Values from experiment

In the laboratory, AlN (P63mc, wurtzite, E1) shows a zone-centre TO phonon of 673 cm⁻¹.
In the laboratory, Si (Fd-3m, film, diamond, cluster-deposited film crystallised by laser annealing) shows a zone-centre TO phonon of 522 cm⁻¹.